## Y2Fe14B (4f site, for Y, 4.2 K)
Experimental results
hyperfine field: 177 kOe

## Fe3B7O13Br (trigonal boracite, site B, for Fe, 4.2 K)
Experimental results
hyperfine field: 111 kOe

## Fe75P6B19 (amorphous, average over field distribution, for Fe, 300 K)
Experimental results
hyperfine field: 250 kOe

## Er6Mn23H21 (average effective field at 166Er, for Er, 4.2 K)
Experimental results
hyperfine field: 6420 kOe

## Fe0.52Rh0.48 (Fe(II) site, for Fe, 298 K)
Experimental results
hyperfine field: 384 kOe

## Yb6Fe23 (Fm-3m, Th6Mn23 type, f1 site, for Fe, 4.2 K)
Experimental results
hyperfine field: 313 kOe

## Fe0.942C0.058 (martensite, Fe without nearest-neighbour C (Fe0 + Fennn), for Fe, 298 K)
Experimental results
hyperfine field: 337 kOe

## N2H6FeF5 (powder, for Fe, 4.2 K)
Experimental results
hyperfine field: 409 kOe

## Mn2CoSn (Pm-3m, B2 (disordered), average over distribution including zero-field paramagnetic part, for Sn, 50 K)
Experimental results
hyperfine field: 122 kOe

## Fe3O4 (magnetite, tetrahedral A site, magnetite in rust layer, for Fe)
Experimental results
hyperfine field: 489 kOe

## SrFe12O19 (2b site, for Fe, 300 K)
Experimental results
hyperfine field: 425 kOe

## MnBi (low-temperature phase (LTP), for Mn, 0 K)
Experimental results
hyperfine field: 224 kOe

## SmIr2 (for Ir, 4.2 K)
Experimental results
hyperfine field: 89 kOe

## NiCl2 (for Ni, 4.2 K)
Experimental results
hyperfine field: 36 kOe

## Fe2Zr (cubic Laves, for Fe, 298 K)
Experimental results
hyperfine field: 190 kOe

## FeOOH (goethite, magnetically ordered, not superparamagnetic, for Fe, 298 K)
Experimental results
hyperfine field: 390 kOe